{"formula": "Ba(OH)2(H2O)8 (loses its water at the same temperature)", "source": "experimental", "melting point [°C]": 78}
{"formula": "N2H4(HCl)2 (Pa-3)", "source": "experimental", "melting point [°C]": 198}
{"formula": "Mg2GeO4", "source": "experimental", "melting point [°C]": 1860}
{"formula": "LiAlI4", "source": "experimental", "melting point [°C]": 237}
{"formula": "TlBr3(H2O)4", "source": "experimental", "melting point [°C]": 40}
{"formula": "I2", "source": "experimental", "melting point [°C]": 112}
{"formula": "WOF4 (C2/m)", "source": "experimental", "melting point [°C]": 101}
{"formula": "P (α (white))", "source": "experimental", "melting point [°C]": 44}